Measured properties

Researchers measured S (α-S) and found that its elastic constant C44 is 8.27 GPa.
When Ru (P63/mmc, hcp, adiabatic, 298 K) is measured, the elastic constant C44 is 180.6 GPa.
When NiO is measured, the elastic constant C44 is 105 GPa.
Researchers measured CdF2 (Fm-3m, fluorite, 300 K) and found that its elastic constant C44 is 21.7 GPa.